Experimental results

composition	magnetic anisotropy constant (experimental) [MJ/m³]
Fe (K1, 298 K)	0.048
BaFe18O27 (W-type hexaferrite, uniaxial constant K1' of hexagonal crystal, 298 K)	0.34
PbFe12O19 (M-type hexaferrite, 298 K)	0.22
Mg0.94Fe2.06O4 (low saturation magnetisation sample, 298 K)	-0.0046
Gd2Fe14B (293 K)	0.67
BaFe12O19 (M-type hexaferrite, 298 K)	0.33
Co0.399Ni0.601 (K1; composition converted from mass %, 293 K)	-0.0074
MnFe2O4 (Fd-3m, spinel)	-0.004
Ni0.50Fe2.50O4 (K1, 88 K)	0.0039
Li0.5Fe2.5O4 (spinel, 77 K)	-0.0127
SrFe12O19 (uniaxial Ku)	0.35
MgFe2O4 (spinel)	-0.004
Yb3Fe5O12 (Ia-3d, garnet, 250 K)	-0.00075
CoPt (P4/mmm, L1_0, uniaxial Ku, 300 K)	4.9
Fe (bcc, converted from eV/atom, 4.2 K)	0.05431
Sm2Fe17N3 (slightly nitrogen-deficient, N3-delta, 298 K)	8.1